Mg0.8Fe0.2SiO3 (enstatite (pyroxene)) | measured | longitudinal speed of sound 7.8 km/s
Mg3Al2Si3O12 (Ia-3d, pyrope, isotropic average from elastic moduli, 298 K) | measured | longitudinal speed of sound 9.1 km/s
CaMgSi2O6 (C2/c, diopside) | measured | longitudinal speed of sound 7.7 km/s
Mg58.5Cu30.5Y11 (amorphous) | measured | longitudinal speed of sound 4.6 km/s
Al (commercial purity 1100-O, annealed) | measured | longitudinal speed of sound 6.3 km/s
Fe3Si (along [111], 293 K) | measured | longitudinal speed of sound 7.1 km/s
Y3Fe5O12 (garnet) | measured | longitudinal speed of sound 7.3 km/s
SiO2 (amorphous, fused quartz, hypersonic, specimen A, 318 K) | measured | longitudinal speed of sound 6 km/s